Reported measurements

Experiment gives Th (fcc, 273 to 373 K) a linear thermal expansion coefficient of 11 10⁻⁶/K.

Experiment gives Ag2Al (powder, along a, 200 K) a linear thermal expansion coefficient of 18 10⁻⁶/K.

Experiment gives Ce0.95Sr0.05O1.95 (Fm-3m, fluorite, 298 to 1473 K) a linear thermal expansion coefficient of 12.82 10⁻⁶/K.

Experiment gives Ta (bcc, 298 to 2773 K) a linear thermal expansion coefficient of 8 10⁻⁶/K.

Experiments find that Fe (Im-3m, α, bcc, 273 to 1073 K) has a linear thermal expansion coefficient of 14.5 10⁻⁶/K.

Experiments find that Zr (along c, 300 K) has a linear thermal expansion coefficient of 6.9 10⁻⁶/K.

Experiment gives Ba2TiSi2O8 (fresnoite, tetragonal, along a) a linear thermal expansion coefficient of 8.7 10⁻⁶/K.

Experiments find that SiO2 (amorphous, fused silica, differential measurement combined with reference sample's absolute expansion, 298 to 303 K) has a linear thermal expansion coefficient of 0.44 10⁻⁶/K.

Experiment gives Mo (Im-3m, bcc) a linear thermal expansion coefficient of 5.43 10⁻⁶/K.

Experiment gives TiC (cubic) a linear thermal expansion coefficient of 7.01 10⁻⁶/K.

Experiment gives SiC (ceramic, rough typical value) a linear thermal expansion coefficient of 4 10⁻⁶/K.

Experiment gives CrN (1123 to 1313 K) a linear thermal expansion coefficient of 7.5 10⁻⁶/K.